Experimental results

Q: What standard entropy has been measured for SiO2 (cristobalite, 298.15 K)?
A: 10.298 cal/(mol K).

Q: What standard entropy has been measured for MgO (periclase, macrocrystal, 298.15 K)?
A: 6.44 cal/(mol K).